Values from experiment

Zr0.9482Y0.0518O1.9741 (powder, monoclinic, transformed from tetragonal by grinding, before hydrothermal treatment) | measured | unit cell a = 5.166 Å, b = 5.196 Å, c = 5.319 Å
Li2Ga2GeS6 (orthorhombic) | measured | unit cell b = 22.59 Å
AlF3 (β, tetragonal) | measured | unit cell c = 6.01 Å
Nb0.478Zr0.262Ta0.260 (bcc, as cast) | measured | unit cell a = 3.35 Å
LuCo4B (P6/mmm, CeCo4B type, 298 K) | measured | unit cell c = 6.85 Å
PbAs2S4 (I-43m, cubic, hydrothermally synthesised) | measured | unit cell a = 10.6 Å
K2Mn2(MoO4)3 | measured | unit cell a = 10.698 Å, b = 12.292 Å, c = 18.06 Å
ZnLu2S4 (olivine type, along c) | measured | unit cell c = 6.246 Å
Fe2GeS4 (orthorhombic, 298 K) | measured | unit cell a = 12.467 Å, b = 7.213 Å, c = 5.902 Å
HgO (montroydite, orthorhombic) | measured | unit cell a = 6.608 Å, b = 5.518 Å, c = 3.519 Å
Zn4(BO2)6S (sodalite type) | measured | unit cell a = 7.64 Å
H2O (ordinary hexagonal ice) | measured | unit cell c = 7.32 Å
K2LiCuF6 (Fm-3m, cubic elpasolite) | measured | unit cell a = 7.935 Å
Cu3PS2Se2 (powder, orthorhombic) | measured | unit cell a = 7.488 Å, b = 6.499 Å, c = 6.231 Å
PbBiCu6O4(SeO3)4(OH)(H2O) (favreauite, 100 K) | measured | unit cell a = 9.86 Å, c = 9.7 Å
Cu2.19Ba6Mn0.81Sn4S16 (cubic) | measured | unit cell a = 14.591 Å
Fe3(AsO4)2(H2O)8 (symplesite, triclinic) | measured | unit cell a = 7.785 Å, b = 9.259 Å, c = 4.751 Å
MnF2 (powder, MnF2 IV, α-PbO2 type, phase-pure, prepared at 80 kbar and 600 C) | measured | unit cell a = 4.954 Å, b = 5.822 Å, c = 5.403 Å
AgCd (Pm-3m, β, CsCl type) | measured | unit cell a = 3.332 Å
Fe0.1Co0.9 (fcc, 298 K) | measured | unit cell a = 3.54 Å
PbSO4 (anglesite) | measured | unit cell a = 8.45 Å, b = 5.38 Å, c = 6.93 Å
RhNbO4 (P42/mnm, rutile type) | measured | unit cell a = 4.695 Å, c = 3.02 Å
CrO1.8F0.2 (P42/mnm, rutile) | measured | unit cell a = 4.448 Å, c = 2.927 Å
LiCuGaF6 (P42/mnm, rutile) | measured | unit cell a = 4.616 Å, c = 3.055 Å